Laboratory data

By experiment, one obtains for AmCl2 (PbCl2 type) a unit cell of a = 8.963 Å, b = 7.573 Å, c = 4.532 Å. Measurements on Ba3AlP3 (orthorhombic, 200 K) yield a unit cell of a = 19.357 Å, b = 6.743 Å, c = 12.971 Å. Measurements on TaO0.9 (film, γ, cubic, approximate composition, oxygen solid solution in Ta) yield a unit cell of a = 4.44 Å. By experiment, one obtains for H (P63/mmc, β, hcp, solid H2, below -259.34 C) a unit cell of a = 3.776 Å, c = 6.162 Å. Measurements on Ca5C60 (simple cubic) yield a unit cell of a = 14.01 Å. Measurements on Gd3Co11B4 (P6/mmm, Ce3Co11B4 type, 298 K) yield a unit cell of c = 9.842 Å. Measurements on VC0.87 (Fm-3m, B1) yield a unit cell of a = 4.166 Å. By experiment, one obtains for Ta3Sn (Pm-3n, A15) a unit cell of a = 5.277 Å. By experiment, one obtains for CaPdH2 (Pm-3m, powder, perovskite) a unit cell of a = 3.69 Å. By experiment, one obtains for TiO2 (TiO2-II, 298 K) a unit cell of a = 4.531 Å. By experiment, one obtains for Ca(UO2)2Si2O7(H2O)6 (uranophane) a unit cell of a = 15.87 Å, b = 7.05 Å, c = 6.66 Å. By experiment, one obtains for Mn0.3Fe2.7O4 (Fd-3m, spinel) a unit cell of a = 8.432 Å. Measurements on H2 (hcp) yield a unit cell of a = 3.75 Å. By experiment, one obtains for Ge8Sb2Te11 (cubic, metastable high-temperature modification) a unit cell of a = 6.058 Å. By experiment, one obtains for AlCo (Pm-3m, CsCl type) a unit cell of a = 2.85 Å. By experiment, one obtains for Ni3C (hexagonal) a unit cell of a = 2.646 Å, c = 4.32 Å. Measurements on Bi0.5Sb0.5 yield a unit cell of c = 11.54 Å. By experiment, one obtains for CuCe3SiS7 (hexagonal) a unit cell of a = 10.236 Å. Measurements on B2O3 (hexagonal) yield a unit cell of a = 4.33 Å, c = 8.32 Å. By experiment, one obtains for BaCrO3 (4H layered hexagonal) a unit cell of a = 5.659 Å, c = 9.359 Å. By experiment, one obtains for Fe(OH)2 (hexagonal) a unit cell of a = 3.258 Å, c = 4.605 Å. By experiment, one obtains for GaSe (rhombohedral, hexagonal axes, 298 K) a unit cell of a = 3.746 Å, c = 23.91 Å. Measurements on HgIn2Se4 (I-4, defect chalcopyrite, 298 K) yield a unit cell of a = 5.75 Å, c = 11.7 Å. By experiment, one obtains for Tm3Ni11Ge4 (P63/mmc, Sc3Ni11Si4 type) a unit cell of a = 8.279 Å, c = 8.69 Å.